Mo by measurement -> heat capacity 24 J/(mol K)
BaO (298 K) by measurement -> heat capacity 45.31 J/(mol K)
Tl2S (298.15 K) by measurement -> heat capacity 80.3 J/(mol K)
V (mean over range, 273 to 373 K) by measurement -> heat capacity 25.4 J/(mol K)
Th (at STP) by measurement -> heat capacity 29.2 J/(mol K)
V (at STP) by measurement -> heat capacity 24.8 J/(mol K)
FeF3 (298.15 K) by measurement -> heat capacity 91.002 J/(mol K)
Dy (298 K) by measurement -> heat capacity 28 J/(mol K)